Measured properties

- GaSb (300 K): density (measured) 5.6 g/cm³